Values from experiment

| formula | linear thermal expansion coefficient [10⁻⁶/K], experimental |
|---|---|
| Ta (fibre) | 6.6 |
| Al (99.99% pure) | 24 |